Measured properties

formula, source, shear modulus [GPa]
LiNbO3 (R3c), experimental, 68
"Al2O3 (isotropic average, 800 K)", experimental, 151.9
NaCl (450 K), experimental, 13.39
"Al2SiO5 (Pnnm, andalusite, Hill average from single-crystal elastic constants, 298 K)", experimental, 99.01